Laboratory data

According to lab measurements, SrTiO3 (sample-dependent) has a superconducting temperature of 0.33 K.
In the laboratory, La2Sb shows a superconducting temperature of 5 K.
In the laboratory, SmO0.7F0.25FeAs shows a superconducting temperature of 50 K.
According to lab measurements, ErRh4B4 (upper transition; reentrant to normal near 1 K) has a superconducting temperature of 9 K.
According to lab measurements, Bi2Sr2CaCu2O8 (double CuO2 layer (2212), approximate, depends on oxygen content) has a superconducting temperature of 85 K.
According to lab measurements, Pb0.71Bi0.29 (P63/mmc, film, hcp ε) has a superconducting temperature of 8.4 K.
According to lab measurements, Tc (hexagonal close-packed) has a superconducting temperature of 7.7 K.
In the laboratory, Fe0.11Co0.30Ni0.20Rh0.07Ir0.32Zr2 (I4/mcm, CuAl2 type) shows a superconducting temperature of 6.7 K.
In the laboratory, LaBa1.4Ca0.6Cu3O7 (polycrystal, La-123, perovskite-related, oxygen content 7+delta) shows a superconducting temperature of 77 K.
According to lab measurements, Mo0.25Re0.25Ru0.25Rh0.25 (P63/mmc, hcp) has a superconducting temperature of 2.5 K.
In the laboratory, CePt3Si (bulk superconducting phase; high-Tc phase at 0.75 K) shows a superconducting temperature of 0.45 K.
In the laboratory, SmFeAsO0.7F0.25 (1111-type) shows a superconducting temperature of 48 K.
In the laboratory, YBa2Cu3O7 shows a superconducting temperature of 92 K.
According to lab measurements, YBa2Cu3O7 (nominal O7-x) has a superconducting temperature of 90 K.
According to lab measurements, YBa2Cu3O7 (film, PLD film on 10.5 degree vicinal LaAlO3, transition width 0.7 K) has a superconducting temperature of 92 K.
According to lab measurements, Ga3Lu (Pm-3m, AuCu3 type) has a superconducting temperature of 2.3 K.